Experimental results

Measurements on Pu0.3Zr0.7 (εβ, intrinsic diffusion in concentration gradient, for Zr, 973 to 1123 K) yield an activation energy of diffusion of 205.2 kJ/mol.
Measurements on Nb0.3Zr0.7 (chemical interdiffusion, for Nb, 1173 to 1873 K) yield an activation energy of diffusion of 247 kJ/mol.
Measurements on ZnS (F-43m, sphalerite, representative literature value, for S) yield an activation energy of diffusion of 305 kJ/mol.
By experiment, one obtains for Ti (β, high-temperature term of two-exponential fit, for Ti, 1170 to 1800 K) an activation energy of diffusion of 250 kJ/mol.
Measurements on W (bcc, for W) yield an activation energy of diffusion of 585 kJ/mol.
By experiment, one obtains for Ti (α, chemical diffusion, dilute solute, for C, 1009 to 1108 K) an activation energy of diffusion of 182.1 kJ/mol.
Measurements on UO2 (for Kr, 1073 to 1873 K) yield an activation energy of diffusion of 196.78 kJ/mol.
Measurements on SiO2 (quartz, effective diffusion of water, D-H exchange, range spans alpha-beta transition, for H, 748 to 1273 K) yield an activation energy of diffusion of 123 kJ/mol.
Measurements on SiO2 (amorphous, molecular hydrogen diffusing, for H2) yield an activation energy of diffusion of 43.03 kJ/mol.
Measurements on Fe3Al2(SiO4)3 (almandine, for O, 1073 to 1273 K) yield an activation energy of diffusion of 301 kJ/mol.
Measurements on Co (for Co, 1043 to 1321 K) yield an activation energy of diffusion of 264 kJ/mol.
By experiment, one obtains for Ni (chemical diffusion, 0-16.5 at.% V, for V, 1373 to 1573 K) an activation energy of diffusion of 247.9 kJ/mol.
Measurements on Fe (Im-3m, α, bcc, paramagnetic range, for Mn) yield an activation energy of diffusion of 219.8 kJ/mol.
Measurements on Co0.406Mn0.2045Ni0.389 (polycrystal, for Co, 1293 to 1433 K) yield an activation energy of diffusion of 240.7 kJ/mol.
Measurements on Mo0.25Ti0.75 (polycrystal, for U, 1173 to 1673 K) yield an activation energy of diffusion of 288.9 kJ/mol.
By experiment, one obtains for Ti (P63/mmc, α (hcp), for H) an activation energy of diffusion of 61.5 kJ/mol.
Measurements on Ta (bcc, divacancy term of two-exponential fit, for Ta) yield an activation energy of diffusion of 516 kJ/mol.
Measurements on SiO2 (amorphous, vitreous silica, molecular diffusion, D = D'T exp(-Q/RT), for H2) yield an activation energy of diffusion of 36 kJ/mol.
By experiment, one obtains for Co (chemical diffusion, dilute solute, for C, 723 to 1073 K) an activation energy of diffusion of 149.3 kJ/mol.
By experiment, one obtains for Al (for Au, 642 to 928 K) an activation energy of diffusion of 116 kJ/mol.
Measurements on TiO2 (P42/mnm, rutile, for O, along c, 1173 to 1473 K) yield an activation energy of diffusion of 282.6 kJ/mol.
By experiment, one obtains for SrO (for Sr, 1473 to 1673 K) an activation energy of diffusion of 268.4 kJ/mol.
Measurements on Fe0.82Cr0.18 (for Fe, 1173 to 1673 K) yield an activation energy of diffusion of 233.6 kJ/mol.
By experiment, one obtains for Al0.517Li0.483 (polycrystal, for Li, 300 to 368 K) an activation energy of diffusion of 12.4 kJ/mol.